Laboratory data

In the laboratory, Cs3BiCl6 (congruent) shows a melting point of 670 °C.

According to lab measurements, NdB66 (cubic) has a melting point of 2150 °C.

In the laboratory, Re5Si3 (congruent) shows a melting point of 1960 °C.

According to lab measurements, SrCrO4 (in O2) has a melting point of 1283 °C.

In the laboratory, COS shows a melting point of -138 °C.

According to lab measurements, Mg(NO3)2(H2O)6 has a melting point of 89 °C.

According to lab measurements, W2C (hexagonal) has a melting point of 2730 °C.

According to lab measurements, PF3Br2 (covalent form) has a melting point of -20 °C.